Reported measurements

## Ga0.605In0.395P (film, direct, luminescence, 200 K)
Experimental results
band gap: 2.16 eV